Reported measurements

Task: give the experimental result for (Na0.2Bi0.2Ba0.2Sr0.2Ca0.2)TiO3 (ceramic).
Answer: breakdown field 145 kV/cm